By experiment, one obtains for TiB2 (ceramic) a bulk modulus of 260 GPa.
Measurements on NaF yield a bulk modulus of 47 GPa.